## LaCl3 (P63/m, hexagonal, Ce-doped)
Measured results
density: 3.9 g/cm³

## U3Si (ε, tetragonal, 298 K)
Measured results
density: 16 g/cm³

## Ca3Al2Si3O12 (Ia-3d, grossular garnet, from unit cell)
Measured results
density: 3.6 g/cm³

## PuVO3 (perovskite, from unit-cell volume)
Measured results
density: 9.5 g/cm³

## As2O3 (amorphous)
Measured results
density: 3.7 g/cm³

## CaS (Fm-3m, rock salt, 298 K)
Measured results
density: 2.6 g/cm³

## Na8Si4Te10 (monoclinic, directly measured)
Measured results
density: 3.9 g/cm³

## Sr10(GeO4)3(SO4)3F2 (hexagonal, directly measured density)
Measured results
density: 4.2 g/cm³

## MgAsO3(OH)(H2O)7 (C2/c, rösslerite, monoclinic)
Measured results
density: 2 g/cm³

## NH4NO3 (solid, specific gravity relative to water)
Measured results
density: 1.7 g/cm³

## Mg3N2 (Mn2O3 type)
Measured results
density: 2.7 g/cm³

## Si3N4 (ceramic, hot-pressed, >95% Si3N4)
Measured results
density: 3.2 g/cm³

## MnS2 (Pa-3, hauerite, specific gravity of mineral)
Measured results
density: 3.5 g/cm³

## LiPr(SO4)2 (P21/c, monoclinic)
Measured results
density: 3.6 g/cm³

## AsS (realgar, from specific gravity of mineral)
Measured results
density: 3.6 g/cm³

## Sn (α)
Measured results
density: 5.8 g/cm³

## Cr3C2
Measured results
density: 6.7 g/cm³

## P2S5 (triclinic)
Measured results
density: 2 g/cm³

## Hg(CN)2 (given as specific gravity)
Measured results
density: 4 g/cm³

## CsCl2I (R-3m)
Measured results
density: 3.9 g/cm³

## Mg0.78Al0.75B14 (ceramic, theoretical density from lattice parameters)
Measured results
density: 2.6 g/cm³

## NaKZrSi3O9(H2O)2 (Pna21, georgechaoite)
Measured results
density: 2.7 g/cm³

## H2MoO4
Measured results
density: 3.1 g/cm³

## Ti2O3
Measured results
density: 4.6 g/cm³

## Tl4Hg3Sb2As8S20 (Cmce, vrbaite)
Measured results
density: 5.3 g/cm³

## CaAl2Si7O18(H2O)7 (Fmmm, stellerite, measured specific gravity)
Measured results
density: 2.1 g/cm³

## TbB4
Measured results
density: 6.5 g/cm³

## Pb4FeSb6S14 (jamesonite, specific gravity)
Measured results
density: 5.6 g/cm³

## NaCa2Si3O8(OH) (pectolite, specific gravity of mineral)
Measured results
density: 2.9 g/cm³

## CrO(OH) (bracewellite)
Measured results
density: 4.5 g/cm³

## AlO(OH) (boehmite)
Measured results
density: 3 g/cm³

## Sb2Te3
Measured results
density: 6.5 g/cm³